Laboratory data

Experiment gives Al2O3 (α, along c) a refractive index of 1.8.
Experiment gives SiO2 (amorphous, at 1500 nm, fused quartz, Homosil/Herasil/Infrasil) a refractive index of 1.4.
Experiment gives PbAs2O6 (average index) a refractive index of 2.2.
Experiments find that Na2K8(SO4)5 (at 589 nm, aphthitalite, in the basal plane) has a refractive index of 1.5.